LaRu4Sb12 is a metal, with no band gap. Na2La2Ti3O10 exhibits a band gap of 3.5 eV.